Values from experiment

MgAl2O4 (spinel) by measurement -> heat capacity 114 J/(mol K)
Ba (bcc, 298 K) by measurement -> heat capacity 28 J/(mol K)
Ti by measurement -> heat capacity 25 J/(mol K)
ZnS (P63mc, wurtzite, 298 K) by measurement -> heat capacity 46 J/(mol K)
Ti (α, 298 K) by measurement -> heat capacity 25 J/(mol K)
Ag2CO3 (298 K) by measurement -> heat capacity 112 J/(mol K)
Yb0.1Y0.9Al3(BO3)4 (298 K) by measurement -> heat capacity 290 J/(mol K)
TiNi by measurement -> heat capacity 49 J/(mol K)
FePO4(H2O)2 (amorphous, 298 K) by measurement -> heat capacity 189 J/(mol K)
Gd (298 K) by measurement -> heat capacity 37 J/(mol K)
CaH2 (298 K) by measurement -> heat capacity 41 J/(mol K)
Ta (mean over 0-100 C, 273 to 373 K) by measurement -> heat capacity 25 J/(mol K)
Ti3SiC2 (ceramic, 298 K) by measurement -> heat capacity 110 J/(mol K)
Ag2CO3 (298 K) by measurement -> heat capacity 112 J/(mol K)
Re (hexagonal) by measurement -> heat capacity 25 J/(mol K)
PbSO4 (298 K) by measurement -> heat capacity 104 J/(mol K)
PbO2 (273 K) by measurement -> heat capacity 62 J/(mol K)
Na (mean over 0-100 C, 273 to 373 K) by measurement -> heat capacity 28 J/(mol K)
Mg (mean over 0-100 C, 273 to 373 K) by measurement -> heat capacity 26 J/(mol K)
Sb (mean over range, 273 to 373 K) by measurement -> heat capacity 26 J/(mol K)
Mg (mean specific heat) by measurement -> heat capacity 25 J/(mol K)
ZnSb (Pbca, 298 K) by measurement -> heat capacity 52 J/(mol K)
Fe (bcc, room temperature or 0-100 C mean) by measurement -> heat capacity 25 J/(mol K)
Y (P63/mmc, hcp) by measurement -> heat capacity 25 J/(mol K)
Sr (288 K) by measurement -> heat capacity 27 J/(mol K)
Tm (293 K) by measurement -> heat capacity 26 J/(mol K)
SiO2 (α, 298 K) by measurement -> heat capacity 44 J/(mol K)
Te (mean over the range, 273 to 373 K) by measurement -> heat capacity 26 J/(mol K)
Al (engineering material) by measurement -> heat capacity 24 J/(mol K)
Nd (273 to 373 K) by measurement -> heat capacity 27 J/(mol K)
BN (300 K) by measurement -> heat capacity 20 J/(mol K)
MgCO3 (R-3c, magnesite, 298 K) by measurement -> heat capacity 77 J/(mol K)